Measured properties

By experiment, one obtains for Al2O3 (ceramic, 298 K) a thermal conductivity of 32 W/(m K). By experiment, one obtains for Au (173 K) a thermal conductivity of 327 W/(m K). Measurements on SiC (ceramic, sintered, 1260 K) yield a thermal conductivity of 40 W/(m K). Measurements on Ba2YbAlO5 (lattice part, 298 K) yield a thermal conductivity of 1.4 W/(m K).